Laboratory data

Experiment gives SiO2 (P41212, α-cristobalite, mean, for Si-O) a bond length of 1.6 Å.
Experiments find that H2Sb2O6(H2O) (Fd-3m, cubic, for Sb-O) has a bond length of 1.971 Å.
Experiments find that Pb3(PO4)2 (P63/m, P6_3/m, grand mean over phosphate tetrahedra, for P-O) has a bond length of 1.55 Å.
Experiment gives Al2SiO4F2 (topaz, mean of two Al-F, octahedral Al, for Al-F) a bond length of 1.795 Å.
Experiment gives CrCl2 (distorted rutile, four shorter bonds of 4+2 coordination, for Cr-Cl) a bond length of 2.39 Å.
Experiment gives WS3 (amorphous, within chains, approximate, for W-S) a bond length of 2.4 Å.
Experiments find that MnCl2(H2O)4 (P21/c, α, mean of two Mn-Cl distances, for Mn-Cl, 298 K) has a bond length of 2.488 Å.
Experiment gives NH4Cl (Pm-3m, CsCl type, ammonium ion centre to Cl, 8-coordinate, for NH4-Cl) a bond length of 3.35 Å.
Experiment gives CuMgAl2 (δ-CuMgAl2 (oC16), for Mg-Al) a bond length of 2.97 Å.
Experiments find that Rb2TeBr6 (for Te-Br) has a bond length of 2.701 Å.
Experiment gives BeO (P63mc, wurtzite, for Be-O) a bond length of 1.65 Å.
Experiments find that Cu2Se (Fm-3m, anti-fluorite, for Cu-Se) has a bond length of 2.529 Å.
Experiments find that Mg(HSO4)2(H2SO4)2 (mean S-O (not S-OH) in H2SO4 groups, for S-O) has a bond length of 1.43 Å.
Experiments find that CoF2 (rutile type, other two of the six M-X bonds, for Co-F) has a bond length of 2.015 Å.
Experiment gives Sm (R-3m, rhombohedral, Sm type, for Sm-Sm) a bond length of 3.592 Å.
Experiment gives LaSrAlO4 (apical Al-O bond of elongated octahedron, for Al-O, along c) a bond length of 2.01 Å.